{"formula": "SiC (P63mc, 4H, approximate)", "source": "measured", "band gap [eV]": 3.3}
{"formula": "Mg2Si", "source": "measured", "band gap [eV]": 0.79}
{"formula": "AgInS2 (I-42d, chalcopyrite)", "source": "measured", "band gap [eV]": 1.8}
{"formula": "CoAs3 (polycrystal, approximate, thermal activation, hot-pressed, Hall coefficient vs temperature)", "source": "measured", "band gap [eV]": 0.18}
{"formula": "TlBr", "source": "measured", "band gap [eV]": 2.7}
{"formula": "LaCuSeO", "source": "measured", "band gap [eV]": 3.01}
{"formula": "Ca2Sb2O7 (powder)", "source": "measured", "band gap [eV]": 3.6}
{"formula": "K1.25Pb3.50Bi7.25Se15 (monoclinic)", "source": "measured", "band gap [eV]": 0.53}
{"formula": "Sb2S3 (film, evaporated photoconductive target layers)", "source": "measured", "band gap [eV]": 1.77}
{"formula": "Rb3Sb (β, cubic)", "source": "measured", "band gap [eV]": 1.0}
{"formula": "Zn0.8Cd0.2Se (direct, 10 K)", "source": "measured", "band gap [eV]": 2.55}
{"formula": "CdTe (direct (Γ), extrapolated to 0 K, 0 K)", "source": "measured", "band gap [eV]": 1.61}